Experiment gives AgNa(NO2)2 a ferroelectric Curie temperature of 311.2 K.
Experiments find that NH4HSO4 has a ferroelectric Curie temperature of 270 K.
Experiment gives Na2MgAlF7 a ferroelectric Curie temperature of 725 K.
Experiment gives BiFeO3 (rhombohedral perovskite, approximate) a ferroelectric Curie temperature of 1100 K.
Experiments find that KTa0.667Nb0.333O3 (highest of three listed transitions) has a ferroelectric Curie temperature of 271 K.
Experiments find that KIO3 (trigonal) has a ferroelectric Curie temperature of 485 K.
Experiment gives (NH4)2FeCl5(H2O) a ferroelectric Curie temperature of 6.9 K.
Experiments find that KTa0.62Nb0.38O3 (perovskite, doped with 1.5e-4 per mole Cu, cubic to tetragonal transition, composition estimated from transition temperature) has a ferroelectric Curie temperature of 295.6 K.
Experiments find that YMnO3 (film, hexagonal, compressively strained film on Al2O3, oxygen-deficient) has a ferroelectric Curie temperature of 970 K.
Experiments find that Ba0.96Sm0.02667TiO3 (ceramic) has a ferroelectric Curie temperature of 353 K.
Experiment gives KTa0.63Nb0.37O3 a ferroelectric Curie temperature of 280 K.
Experiment gives Rb2ZnBr4 a ferroelectric Curie temperature of 187 K.
Experiments find that PbTiO3 (tetragonal, approximate, tetragonal to cubic transition) has a ferroelectric Curie temperature of 763 K.
Experiments find that PbZn0.31Nb0.62Ti0.07O3 (approximate, tetragonal to cubic transition, relaxor) has a ferroelectric Curie temperature of 440 K.
Experiments find that TlGaSe2 (incommensurate to commensurate ferroelectric transition) has a ferroelectric Curie temperature of 107 K.
Experiment gives Na0.8Cd0.1NbO3 (ceramic) a ferroelectric Curie temperature of 513 K.